- BaFe12O19 (M-type magnetoplumbite): saturation moment per atom (lab-measured) 0.616 μB
- Ni49.9Mn24.6Ga20.4Co5.1 (martensite, at 9 T, 10 K): saturation moment per atom (lab-measured) 0.555 μB
- Co2Cr0.6Fe0.4Al (film, B2', polycrystalline, on SiOx, partly disordered, grown at 300 K): saturation moment per atom (lab-measured) 0.5 μB
- Gd3Fe4.65Zn0.35O11.65F0.35 (Ia-3d, garnet): saturation moment per atom (lab-measured) 0.865 μB
- GdCo11FeB6 (R-3m, at 10 T, 17 K): saturation moment per atom (lab-measured) 0.0595 μB
- Co (P63/mmc, hcp α, low-temperature saturation, field along [100] in basal plane, along [100]): saturation moment per atom (lab-measured) 1.721 μB
- YFe10V2 (I4/mmm, ThMn12 type, 293 K): saturation moment per atom (lab-measured) 1.093 μB
- Co (P63/mmc, hcp, 0 K): saturation moment per atom (lab-measured) 1.71 μB
- TbN (Fm-3m, NaCl type, 0 K): saturation moment per atom (lab-measured) 3.15 μB
- Fe (saturation, extrapolated to 0 K, 0 K): saturation moment per atom (lab-measured) 2.221 μB
- Y2Fe17 (P63/mmc, Th2Ni17 type, 4.2 K): saturation moment per atom (lab-measured) 1.85 μB
- Li(Fe0.6Al0.4)5O8 (spinel, 0 K): saturation moment per atom (lab-measured) 0.0186 μB
- Cu0.213Cr0.752Fe2.035O4 (Fd-3m, spinel, 10 K): saturation moment per atom (lab-measured) 0.435 μB
- Sr1.85La0.15FeMoO6 (I4/m, polycrystal, tetragonal double perovskite, 100 K): saturation moment per atom (lab-measured) 0.29 μB
- Y2Fe14B (4.2 K): saturation moment per atom (lab-measured) 1.8 μB
- MnSb (P63/mmc, NiAs type, extrapolated to 0 K): saturation moment per atom (lab-measured) 1.75 μB
- Zn0.95Sc0.05O (film, PLD film on r-sapphire): saturation moment per atom (lab-measured) 0.0075 μB
- La0.85Sr0.15MnO3 (perovskite): saturation moment per atom (lab-measured) 0.84 μB
- Fe (cubic, low temperature): saturation moment per atom (lab-measured) 2.22 μB
- Fe3O4 (magnetite, extrapolated to 0 K, 0 K): saturation moment per atom (lab-measured) 0.6 μB
- GdFeNi4: saturation moment per atom (lab-measured) 0.542 μB
- EuFe4Sb12 (filled skutterudite, at 6 T, Eu filling possibly incomplete, 2 K): saturation moment per atom (lab-measured) 0.251 μB
- Ti0.93Co0.07O2 (film, anatase, as-made MBE film): saturation moment per atom (lab-measured) 0.00747 μB
- YCo5: saturation moment per atom (lab-measured) 1.38 μB
- CuCr2Se4 (spinel): saturation moment per atom (lab-measured) 0.706 μB
- Co (film, bcc, metastable epitaxial phase): saturation moment per atom (lab-measured) 1.53 μB
- Co0.25Ni0.75: saturation moment per atom (lab-measured) 0.89 μB
- Ba2Mn2Fe12O22 (R-3m, Y-type hexaferrite, 0 K): saturation moment per atom (lab-measured) 0.279 μB
- Y3Fe5O12 (Ia-3d, garnet, 0 K): saturation moment per atom (lab-measured) 0.248 μB
- CoFe2O4 (Fd-3m, inverse spinel, 0 K): saturation moment per atom (lab-measured) 0.563 μB
- Fe0.67Co0.33 (extrapolated to 0 K): saturation moment per atom (lab-measured) 2.52 μB
- Fe (approximate, from saturation magnetisation): saturation moment per atom (lab-measured) 2.2 μB